Measured properties

[measured] CaBr2: melting point = 729.8 °C
[measured] S (orthorhombic, rapidly heated): melting point = 112.8 °C
[measured] Ca12Al14O33 (cubic, in air of normal humidity, takes up some water): melting point = 1391.5 °C
[measured] Cu2O (cuprite): melting point = 1235 °C
[measured] Na(NH4)H(PO4)(H2O)4 (stercorite): melting point = 79 °C
[measured] Cr2O3: melting point = 2340 °C
[measured] Pb5Sb4S11 (incongruent): melting point = 640 °C
[measured] H2 (solid): melting point = -258.98 °C
[measured] NaGaSi3O8 (feldspar): melting point = 1015 °C
[measured] H2S2O7 (congruent): melting point = 35.15 °C
[measured] SnBr2 (orthorhombic): melting point = 232 °C
[measured] Li2SO4: melting point = 859 °C